compound	unit cell (experimental)
Mo3Ir (Pm-3n, A15)	a = 4.97 Å
Gd3Sc2Ga3O12 (Ia-3d, garnet)	a = 12.53 Å
CaMn2Fe3(PO4)4(OH)3(H2O)2 (keckite, P21/a setting)	a = 15.02 Å, b = 7.19 Å, c = 19.74 Å
Tl2Ba2CuO6 (Tl-2201)	a = 3.87 Å
YbAsO4 (I41/amd, zircon)	a = 6.97 Å, c = 6.24 Å
Zr5Si3 (D8_8 or C16)	a = 7.87 Å, c = 5.54 Å
RbZnCoF6 (Fd-3m, RbNiCrF6 type)	a = 10.21 Å
Co3S4 (Fd-3m, spinel)	a = 9.41 Å
CeAg2Ge2 (I4/mmm, CeAl2Ga2 type)	a = 4.3 Å, c = 10.96 Å
LaNi4.6Al0.4H5	c = 4.23 Å
Nb0.625Pt0.375 (P42/mnm, D8_b)	a = 9.91 Å, c = 5.12 Å
TiPt (Pm-3m, β, B2, 1373 K)	a = 3.17 Å
NaGeON	a = 5.58 Å, b = 7.4 Å, c = 5.04 Å
USn0.6Ni4.4	a = 6.9 Å
LaIr4B4 (P42/n, NdCo4B4 type)	a = 7.67 Å, c = 3.97 Å
RbMnCl3 (P63/mmc, hexagonal)	a = 7.16 Å, c = 17.83 Å
AlFe (Pm-3m, CsCl type)	a = 2.9 Å
CrEr4S7 (Y5S7 type)	a = 12.5 Å, b = 3.76 Å, c = 11.29 Å
KIrBr5NO(H2O)	a = 23.27 Å, b = 7.26 Å, c = 6.3 Å
PbSO3 (orthorhombic)	b = 5.49 Å
(NH4)2CeF6 (α)	a = 7.03 Å, b = 12.1 Å, c = 7.44 Å
LiFeSnO4 (powder, ramsdellite, high-temperature form)	a = 3.07 Å, b = 5.07 Å, c = 9.87 Å
BaHgSnS4 (β, orthorhombic)	c = 6.61 Å
LiEr(SO4)2 (P42/mnm, powder, β)	a = 7.57 Å, c = 5.47 Å
Si10Al4Fe2NiCrZr (tetragonal)	a = 6.89 Å, c = 9.4 Å
Ni2MnIn (Fm-3m, L2_1)	a = 6.07 Å
InSe (P63/mmc)	a = 4 Å, c = 16.64 Å
FePSe (arsenopyrite type, 298 K)	c = 5.81 Å
KMnO4 (orthorhombic)	a = 7.41 Å, b = 9.1 Å, c = 5.71 Å
La2(Li0.5Co0.5)O4 (I4/mmm, K2NiF4 type)	a = 3.77 Å, c = 12.58 Å
RbAlF4 (I-4c2, β)	a = 11.66 Å, c = 12.55 Å
LiNi0.79Co0.1Mn0.1Cr0.01O2 (R-3m, powder, α-NaFeO2 type)	a = 2.87 Å, c = 14.19 Å